Reported measurements

PbSO4 (298 K) | experimental | standard entropy 149 J/(mol K)
CaTiSiO5 (sphene, 298 K) | experimental | standard entropy 129.2 J/(mol K)
Fe2SiO4 (fayalite, 298.15 K) | experimental | standard entropy 151 J/(mol K)
CuSO4(H2O)5 (298 K) | experimental | standard entropy 305.5 J/(mol K)
K3Al5(PO4)8H6(H2O)18 (potassium taranakite, 298 K) | experimental | standard entropy 1328.1 J/(mol K)
KMg3AlSi3O10(OH)2 (phlogopite, 298.15 K) | experimental | standard entropy 334.16 J/(mol K)
Mn (cubic, 298 K) | experimental | standard entropy 32 J/(mol K)
In (298 K) | experimental | standard entropy 57.85 J/(mol K)
InAs (298 K) | experimental | standard entropy 74.5 J/(mol K)
K (298 K) | experimental | standard entropy 64 J/(mol K)
HgO (orthorhombic, 298 K) | experimental | standard entropy 70.29 J/(mol K)
FeSiO3 (298 K) | experimental | standard entropy 93.9 J/(mol K)
BaSO4 (orthorhombic) | experimental | standard entropy 132 J/(mol K)
NaAlSi3O8 (low albite, 298.15 K) | experimental | standard entropy 207.4 J/(mol K)
MgAl2O4 (spinel, inversion about 0.05, includes configurational entropy, 298 K) | experimental | standard entropy 88.7 J/(mol K)
MnAs (hexagonal, 298 K) | experimental | standard entropy 77.1 J/(mol K)
Cd (P63/mmc, hcp, 298 K) | experimental | standard entropy 51.8 J/(mol K)
V (bcc, 298 K) | experimental | standard entropy 29.3 J/(mol K)
MnMoO4 (monoclinic, 298 K) | experimental | standard entropy 136 J/(mol K)
Rb (298.15 K) | experimental | standard entropy 76.7 J/(mol K)
FeF3 (298 K) | experimental | standard entropy 98 J/(mol K)
TaCr2 (cubic, 298 K) | experimental | standard entropy 88.1 J/(mol K)
NiSeO3(H2O)2 (crystalline, derived from solubility product and formation enthalpy, uncertainty 22.3, 298.15 K) | experimental | standard entropy 196.3 J/(mol K)
Co(OH)2 (pink, 298.15 K) | experimental | standard entropy 79 J/(mol K)